Measured properties

- K (at 472 nm, bulk, measured behind glass): refractive index (experimental) 0.07